Reported measurements

| compound | unit cell, experimental |
|---|---|
| KAl(HP3O10) (monoclinic) | a = 11.619 Å, b = 4.905 Å, c = 8.614 Å |
| BiLi(MoO4)2 (I41/a, scheelite type) | a = 5.23 Å, c = 11.5 Å |
| ScNiB4 (298 K) | a = 5.785 Å |
| Na4Ni7(PO4)6 | a = 10.55 Å, b = 13.985 Å, c = 6.398 Å |
| Ag3Al (β, cI2) | a = 3.3 Å |
| SiO2 (tridymite, orthorhombic) | a = 5.04 Å, b = 8.74 Å, c = 8.24 Å |
| Dy2TiO5 | a = 10.49 Å, b = 3.7 Å, c = 11.26 Å |
| KSnOPO4 | b = 6.526 Å |
| Cu2ZnSnS4 (I-4, film, kesterite, Cu-poor, Zn-rich polycrystalline film) | a = 5.433 Å, c = 10.831 Å |
| NaAlSi3O8 (high albite, inverted from natural low albite, Ab97.7An0.7Or1.6, C-1 cell) | a = 8.149 Å, b = 12.88 Å, c = 7.106 Å |
| FeGe (P213, B20) | a = 4.698 Å |
| Al6Si2O13 (mullite) | b = 7.681 Å, c = 2.885 Å |
| ErFeNi4 | a = 4.882 Å, c = 3.995 Å |
| La (Fm-3m, β, 293 K) | a = 5.304 Å |
| ZrN0.28 (P63/mmc, α, hexagonal) | a = 3.222 Å, c = 5.176 Å |
| Li0.5Fe2.5O4 (inverse spinel, 298 K) | a = 8.33 Å |
| NiFe2O4 (spinel) | a = 8.337 Å |
| FeOCl (FeOCl type) | b = 3.302 Å |
| KBiS2 (LiFeO2 structure) | a = 6.04 Å |
| KAu(CN)2 (R-3) | a = 7.28 Å, c = 26.36 Å |
| EuO (fcc monoxide) | a = 5.142 Å |
| Ag2Se (Im-3m, α (cubic), high-temperature phase) | a = 4.983 Å |
| Be3Al2Si6O18 (beryl) | a = 9.188 Å, c = 9.189 Å |
| (NH4)2WO2S2 (monoclinic) | a = 11.4 Å, b = 7.334 Å, c = 9.385 Å |
| GdMnSi (P4/nmm, PbFCl type) | a = 4.009 Å, c = 7.183 Å |
| WCl4 | a = 12.2 Å, b = 6.473 Å, c = 8.061 Å |
| Cu3P (P-3c1) | a = 6.954 Å, c = 7.149 Å |
| Be (hcp) | a = 2.29 Å, c = 3.58 Å |
| Pr3Co11B4 (P6/mmm, Ce3Co11B4 type, 298 K) | c = 9.785 Å |
| Hg3TeI4 (cubic) | a = 6.244 Å |
| NaAlSi3O8 (albite, synthetic, grown at 500 C for 56 days, 2 kbar) | a = 8.151 Å, b = 12.82 Å, c = 7.134 Å |
| PbTa2O6 (orthorhombic) | a = 17.68 Å, b = 17.72 Å |